Reported measurements

By experiment, one obtains for ZnSe (film, 40 nm MBE film on GaAs(110)) a zone-centre TO phonon of 207.5 cm⁻¹.

By experiment, one obtains for YbS (Fm-3m, 77 K) a zone-centre TO phonon of 203 cm⁻¹.

Measurements on MgO (950 K) yield a zone-centre TO phonon of 382 cm⁻¹.

Measurements on GaP (F-43m, zincblende, 298 K) yield a zone-centre TO phonon of 366 cm⁻¹.

Measurements on CdSe (A1, 77 K) yield a zone-centre TO phonon of 171 cm⁻¹.

Measurements on ZnS0.597Se0.403 (lower of two TO modes) yield a zone-centre TO phonon of 214 cm⁻¹.

Measurements on Hg0.91Mn0.09Te (77 K) yield a zone-centre TO phonon of 118 cm⁻¹.

Measurements on SiC (F-43m, film, 3C, as-grown 12.8 um epilayer on Si (001), biaxially strained, approximate, 298 K) yield a zone-centre TO phonon of 796 cm⁻¹.